Values from experiment

- YCo5 (hexagonal): magnetic anisotropy constant (experimental) 5 MJ/m³
- CrO2 (298 K): magnetic anisotropy constant (experimental) 0.025 MJ/m³
- Ni0.3Zn0.45Fe2.25O4 (88 K): magnetic anisotropy constant (experimental) -0.016 MJ/m³
- MnFe2O4 (82 K): magnetic anisotropy constant (experimental) -0.0221 MJ/m³